In the laboratory, Al2O3 (elastic, 1300 K) shows a Debye temperature of 963 K.
According to lab measurements, Be (at T about half the Debye temperature, calorimetric) has a Debye temperature of 940 K.